Values from experiment

formula, source, thermal conductivity [W/(cm K)]
"SiC (F-43m, 3C, 298 K)", measured, 5
"Fe (bcc, 298 K)", measured, 0.804
Fe (194 K), measured, 0.89
"UO2.066 (ceramic, 96% dense, not corrected for porosity, 398 K)", measured, 0.035
"Zr (polycrystal, 373.2 K)", measured, 0.218
"Cr (polycrystal, 373.2 K)", measured, 0.921
"Ce2S3 (resolidified from melt, 1573 K)", measured, 0.011
"SiC (F-43m, 3C)", measured, 4.5